Researchers measured BiCoO3 (P4mm, perovskite, tetragonal cell, stated for above the Néel temperature) and found that its unit cell is c = 4.724 Å. Researchers measured MnY4S7 (Y5S7 type) and found that its unit cell is a = 12.67 Å. When Be2Re (P63/mmc, C14) is measured, the unit cell is a = 4.345 Å, c = 7.087 Å. Researchers measured TmTe2 (P4/nmm, Cu2Sb type) and found that its unit cell is a = 4.24 Å, c = 8.831 Å. When Mg2Al4Si5O18 (cordierite) is measured, the unit cell is a = 9.739 Å, b = 17.08 Å, c = 9.345 Å. Researchers measured Sr0.995La0.005F2.005 (Fm-3m, fluorite) and found that its unit cell is a = 5.781 Å. When CdTiO3 (orthorhombic perovskite) is measured, the unit cell is a = 10.615 Å, b = 7.615 Å. When CdGa2Se4 (I-4, thiogallate type (defect chalcopyrite)) is measured, the unit cell is c = 10.75 Å. Researchers measured Mg3Y2Zn3 (Fm-3m, W phase, fcc, submicron precipitates in extruded Mg98.5Y1Zn0.5 alloy) and found that its unit cell is a = 6.83 Å. Researchers measured Tl2CrO4 (beta-K2SO4 type) and found that its unit cell is a = 5.91 Å, b = 10.68 Å. When NH4CoPO4(H2O) (orthorhombic) is measured, the unit cell is a = 5.624 Å, b = 4.801 Å, c = 8.775 Å. When Dy2Fe14BH4.6 (P42/mnm, 298 K) is measured, the unit cell is a = 8.851 Å, c = 12.093 Å. When YC2 (I4/mmm, CaC2 type, 297 K) is measured, the unit cell is a = 3.664 Å, c = 6.169 Å. Researchers measured Ca2Fe7O11 (powder) and found that its unit cell is a = 9.96 Å, b = 3.03 Å, c = 15.77 Å. Researchers measured UN (Fm-3m, rock-salt, 298 K) and found that its unit cell is a = 4.889 Å. Researchers measured Ca6La4Si2P4O26 (apatite) and found that its unit cell is a = 9.57 Å, c = 7.02 Å. When Ir2P (Fm-3m, antifluorite) is measured, the unit cell is a = 5.535 Å. Researchers measured Ni2P (P-62m, Ni2P type, annealed at 700 C, with Ni5P4) and found that its unit cell is a = 5.861 Å, c = 3.385 Å. Researchers measured ZnO (bulk) and found that its unit cell is a = 3.25 Å, c = 5.204 Å. Researchers measured Gd2(MoO4)3 (β, ferroelectric orthorhombic, 298 K) and found that its unit cell is a = 10.39 Å, b = 10.42 Å, c = 10.7 Å. When Nb0.04Cr0.96 (Cr-rich solubility limit) is measured, the unit cell is a = 2.885 Å. Researchers measured Mn3As2 (slightly Mn-deficient, one Mn site 79.1% occupied) and found that its unit cell is a = 13.856 Å, b = 3.777 Å, c = 13.622 Å. When GaSe (P63/mmc, hexagonal) is measured, the unit cell is a = 3.755 Å, c = 15.94 Å.